Values from experiment

[measured] Sc2O3 (cubic, 298 to 1673 K): linear thermal expansion coefficient = 9.4 10⁻⁶/K
[measured] NaCrSi2O6 (C2/c, ureyite, along a*, 297 to 873 K): linear thermal expansion coefficient = 6.9 10⁻⁶/K
[measured] Al2O3 (ceramic, mean up to 100 C, 100% alumina ceramic, density 3764 kg/m3): linear thermal expansion coefficient = 6.6 10⁻⁶/K
[measured] SiO2 (low quartz, in the basal plane, 273 to 833 K): linear thermal expansion coefficient = 24 10⁻⁶/K
[measured] Si3N4 (β): linear thermal expansion coefficient = 3.6 10⁻⁶/K
[measured] Pt (typical value, moderate temperatures): linear thermal expansion coefficient = 9 10⁻⁶/K
[measured] BeO (average over axes, (2a+c)/3, 301 to 1405 K): linear thermal expansion coefficient = 9.6 10⁻⁶/K
[measured] ZnO (P63mc, wurtzite, in the basal plane): linear thermal expansion coefficient = 6.5 10⁻⁶/K
[measured] TiC (NaCl type, 283 to 373 K): linear thermal expansion coefficient = 7.8 10⁻⁶/K
[measured] NaAlSi3O8 (low albite, along c, 300 K): linear thermal expansion coefficient = 0.3 10⁻⁶/K
[measured] Au (polycrystal, 273 to 1173 K): linear thermal expansion coefficient = 16 10⁻⁶/K
[measured] Ge: linear thermal expansion coefficient = 5.8 10⁻⁶/K
[measured] LiTaO3 (above the Curie temperature, paraelectric phase, along a): linear thermal expansion coefficient = 21 10⁻⁶/K
[measured] RbBr (298 K): linear thermal expansion coefficient = 38 10⁻⁶/K
[measured] FeS2 (Pa-3, pyrite, 273 to 373 K): linear thermal expansion coefficient = 10 10⁻⁶/K
[measured] Mg (along a, 100 K): linear thermal expansion coefficient = 15 10⁻⁶/K